Laboratory data

composition & method & formation enthalpy [kcal/mol] \\
\hline
Li2O (Fm-3m, anti-fluorite, 298 K) & experiment & -142.6 \\
Cu2OCl2 (298 K) & experiment & -90 \\
BeCl2 (298 K) & experiment & -118.5 \\
NaNO2 (298 K) & experiment & -88 \\
Zn(NO3)2 (298 K) & experiment & -115.12 \\
Ca12Al14O33 (298 K) & experiment & -4617 \\
Ba(CNO)2 (298 K) & experiment & -209.6 \\
Mg(ClO4)2(H2O)2 (298 K) & experiment & -291.3 \\
Mn2Sb (298 K) & experiment & -7.8 \\
PuBe13 (298 K) & experiment & -36 \\
Na2Si2O5 (298.15 K) & experiment & -588.55 \\
Ag1.64Te (298 K) & experiment & -7.5 \\
Tl(OH) (298 K) & experiment & -56.9 \\
NaClO3 & experiment & -82.34 \\
AgI (iodargyrite, 298 K) & experiment & -14.77 \\
CuMoO4 & experiment & -226.6 \\
K2Se (CaF2 type, 298 K) & experiment & -89 \\
In2Te3 (298 K) & experiment & -47.4 \\
UO2 (fcc cubic) & experiment & -259.2 \\
AuCl3 (298 K) & experiment & -28 \\
PbS & experiment & -22.2 \\
Cs2CO3 & experiment & -277.4 \\
ZnO (powder, inactive, BET 0.5 m2/g, 298 K) & experiment & -83.17 \\
MoCl3 (298 K) & experiment & -92.5 \\
OsSe2 (298 K) & experiment & -28.7 \\
ZrC (Fm-3m, B1, 298 K) & experiment & -44.1 \\
AgF(H2O) & experiment & -120.4 \\
Al2SiO5 (kyanite, 298 K) & experiment & -618.7 \\
AgP2 (298 K) & experiment & -11 \\
FePO4(H2O)2 (strengite, 298 K) & experiment & -451.5 \\
MnCl2 (291 K) & experiment & -112.7 \\
Sr4Al2O7 (α, 298 K) & experiment & -976.08 \\